Values from experiment

formula, source, static permittivity
"Ba4Sm9.33Ti18O54 (ceramic, at 5 GHz, spark plasma sintered)", experimental, 81.2
"BaBi2Ta2O9 (film, orthorhombic layered perovskite, solution-deposited on Pt, no excess Bi, annealed at 700 C)", experimental, 62.7